Reported measurements

Experiments find that Cd (polycrystal, not well substantiated) has a work function of 4.22 eV.
Experiments find that W ((110) face, cleaned by flashing to 2100 K, 298 K) has a work function of 5.25 eV.
Experiment gives Ta (Richardson work function, not temperature-corrected) a work function of 4.19 eV.
Experiments find that Re (polycrystal, average over exposed faces, mean of several experiments) has a work function of 5.1 eV.
Experiments find that Pt ((100) face, 5x1 reconstructed surface) has a work function of 5.67 eV.
Experiments find that Sr (approximate, surface state affects value) has a work function of 2.74 eV.
Experiments find that W ((111) face, Richardson plot, extrapolated to 0 K) has a work function of 4.38 eV.
Experiment gives C (graphite) a work function of 4.62 eV.
Experiment gives Ag ((100) face) a work function of 4.36 eV.
Experiment gives TbB6 (well-indexed samples, one of two conflicting values) a work function of 2.99 eV.
Experiment gives W a work function of 4.478 eV.
Experiments find that C (polycrystal) has a work function of 4.6 eV.
Experiments find that ZrC has a work function of 3.9 eV.
Experiments find that Nb has a work function of 4.35 eV.
Experiments find that NbB2 has a work function of 3.65 eV.
Experiment gives Pt ((111) face) a work function of 5.85 eV.
Experiments find that Co has a work function of 4.79 eV.
Experiment gives Si ((111) face, clean 7x7 surface, 298 K) a work function of 4.7 eV.
Experiments find that Ba (value at 0 K) has a work function of 2.5 eV.
Experiments find that Pt (polycrystal) has a work function of 5.9 eV.
Experiments find that C (graphite, freshly cleaved highly oriented pyrolytic graphite) has a work function of 4.48 eV.
Experiments find that LaB6 (polycrystal, Richardson value, 94 to 99% dense, 1800 to 2073 K) has a work function of 2.7 eV.
Experiments find that Hf (zero-temperature intercept of linear fit in T) has a work function of 3.6 eV.
Experiments find that Ge has a work function of 4.85 eV.